Experimental results

As2S3 (amorphous, for As-S) by measurement -> bond length 2.28 Å
Pt20Pu31 (I4/mcm, average over sites, for Pt-Pt) by measurement -> bond length 3.15 Å